By experiment, one obtains for Cs4Ge2Se6 (monoclinic, calculated from X-ray cell) a density of 4.248 g/cm³.
By experiment, one obtains for Cu2GeTe3 (ZnS type, directly measured, not X-ray) a density of 6.14 g/cm³.
By experiment, one obtains for Pa (given as specific gravity, 293 K) a density of 15.4 g/cm³.
By experiment, one obtains for GaP (F-43m, zinc blende, direct measurement) a density of 4.1 g/cm³.
Measurements on Na (bc cubic, 293 K) yield a density of 0.968 g/cm³.
Measurements on Pb10Te6O20(OH)14(SO4)(H2O)5 (schieffelinite, orthorhombic, calculated from X-ray cell) yield a density of 6.055 g/cm³.
Measurements on ZnS (300 K) yield a density of 4.07 g/cm³.
Measurements on SbSeI yield a density of 5.8 g/cm³.
By experiment, one obtains for Ag3AsS3 (R3c, proustite, pure) a density of 5.57 g/cm³.
Measurements on SrH2 (orthorhombic) yield a density of 3.27 g/cm³.
Measurements on Bi2Te3 (rhombohedral) yield a density of 7.86 g/cm³.
Measurements on SiO2 (P42/mnm, stishovite, calculated from cell) yield a density of 4.287 g/cm³.
Measurements on Al4(OH)8Si4O10(H2O)4 (Cm, halloysite, calculated from unit cell) yield a density of 2.12 g/cm³.
Measurements on Al(OH)3 (P21/c, gibbsite, calculated from X-ray cell) yield a density of 2.435 g/cm³.
Measurements on S (Fddd, α, calculated from X-ray cell) yield a density of 2.08 g/cm³.
By experiment, one obtains for ThO2 a density of 10.05 g/cm³.